Measured properties

compound, source, unit cell
La0.8Ca0.2Fe0.8Mn0.2O3 (orthorhombic), lab-measured, "a = 5.5 Å, b = 5.51 Å, c = 7.79 Å"
"Lu (P63/mmc, hcp, 298 K)", lab-measured, "a = 3.5 Å, c = 5.56 Å"
U (simple tetragonal), lab-measured, "a = 10.61 Å, c = 5.64 Å"
"NiAs (P63/mmc, B8_1)", lab-measured, "a = 3.62 Å, c = 5.04 Å"
Ni4B3 (orthorhombic (oP28)), lab-measured, "a = 11.95 Å, b = 2.98 Å, c = 6.57 Å"
Pr2(SO4)3(H2O)8, lab-measured, "a = 13.69 Å, b = 6.8 Å"
Li1.5TiSb0.5O4 (spinel), lab-measured, a = 8.35 Å
"Pr0.9Ir4Sb10.2Sn1.8 (Im-3, filled skutterudite)", lab-measured, a = 9.28 Å